Reported measurements

Experiments find that Ho (enthalpy of atomization at 298 K, 298 K) has a cohesive energy of 300.8 kJ/mol. Experiments find that Cs (Im-3m, bcc (W type), sublimation enthalpy) has a cohesive energy of 78.2 kJ/mol. Experiment gives K (standard enthalpy of sublimation, not 0 K) a cohesive energy of 90 kJ/mol. Experiments find that Cr (standard atomisation enthalpy) has a cohesive energy of 397 kJ/mol. Experiment gives CuSO4 (298 K) a cohesive energy of 2385.2 kJ/mol. Experiment gives Kr (solid, atomization enthalpy at 0 K, 0 K) a cohesive energy of 11.1 kJ/mol. Experiment gives Ir (standard enthalpy of atomisation) a cohesive energy of 669 kJ/mol. Experiments find that B (R-3m, β-rhombohedral, sublimation enthalpy) has a cohesive energy of 570 kJ/mol. Experiment gives Sb (sublimation enthalpy to atoms) a cohesive energy of 264.4 kJ/mol. Experiments find that Ir has a cohesive energy of 668 kJ/mol. Experiment gives Cd (P63/mmc, hcp, standard enthalpy of atomisation) a cohesive energy of 111.9 kJ/mol. Experiments find that Nb (heat of atomization) has a cohesive energy of 726 kJ/mol.